Reported measurements

composition & method & elastic constant C11 [GPa] \\
\hline
Au (rounded, listed as longitudinal stiffness, 298 K) & experiment & 190 \\
Ag3AsS3 (proustite) & experiment & 56.76 \\
MgO (periclase, 80 K) & experiment & 298.7 \\
NaCl (adiabatic, 300 K) & experiment & 48.2 \\